Reported measurements

CaO | measured | cohesive energy 1062 kJ/mol
Mg (atomisation enthalpy at 298.15 K, 298 K) | measured | cohesive energy 147.7 kJ/mol
Y (standard enthalpy of atomization at 25 C, most stable form, 298 K) | measured | cohesive energy 427 kJ/mol
U (enthalpy of atomisation at 298 K, not 0 K, 298 K) | measured | cohesive energy 533 kJ/mol
Ba (atomisation enthalpy at 298 K from standard-state element, 298 K) | measured | cohesive energy 179.1 kJ/mol
Ag (enthalpy of atomisation at 298 K, 298 K) | measured | cohesive energy 284.9 kJ/mol
Ge (atomization enthalpy at 25 C, 298 K) | measured | cohesive energy 372 kJ/mol
AlSb (F-43m, zincblende, heat of atomization at 298 K, from thermochemical data, 298 K) | measured | cohesive energy 694 kJ/mol
Mn (enthalpy of atomization) | measured | cohesive energy 279 kJ/mol
Er (enthalpy of atomisation) | measured | cohesive energy 317.2 kJ/mol
Fe (atomisation enthalpy at 298 K, from standard state, 298 K) | measured | cohesive energy 416.3 kJ/mol
Ba (standard enthalpy of atomization) | measured | cohesive energy 175 kJ/mol
ZnCl2 (enthalpy of atomisation at 298.15 K, 298.15 K) | measured | cohesive energy 789.14 kJ/mol
Zn (sublimation enthalpy to monatomic gas at 298 K, 298 K) | measured | cohesive energy 130.7 kJ/mol
SiC (zinc blende) | measured | cohesive energy 1185 kJ/mol
Zn (standard sublimation enthalpy) | measured | cohesive energy 131 kJ/mol
Mn (298 K) | measured | cohesive energy 280.7 kJ/mol
B (standard enthalpy of atomization) | measured | cohesive energy 565 kJ/mol
Au (sublimation enthalpy to atoms at 298 K, 298 K) | measured | cohesive energy 368 kJ/mol
Si (sublimation enthalpy at 298 K, not 0 K, 298 K) | measured | cohesive energy 450 kJ/mol
Mg (enthalpy of formation of monatomic vapour) | measured | cohesive energy 146.4 kJ/mol
Be (standard enthalpy of sublimation) | measured | cohesive energy 326 kJ/mol
Hg2Cl2 (enthalpy of atomisation at 298.15 K, 298.15 K) | measured | cohesive energy 631.21 kJ/mol
Pb (enthalpy of atomisation of the solid metal) | measured | cohesive energy 197 kJ/mol